Measured properties

Experiment gives Ba0.075Sr0.025Yb0.1Co4Sb12 (Im-3, polycrystal, skutterudite, 99.4% dense, 298 K) a Young's modulus of 144 GPa.